NiLi2F4 (Fd-3m, inverse spinel) was studied experimentally, and its unit cell equals a = 8.31 Å.
TbHg (Pm-3m, CsCl type) was studied experimentally, and its unit cell equals a = 3.69 Å.